Measured properties

compound, source, elastic constant C66 [GPa]
H2O (ice (hexagonal)), measured, 3.4
"CaMgSiO4 (monticellite (olivine), 298 K)", measured, 59.2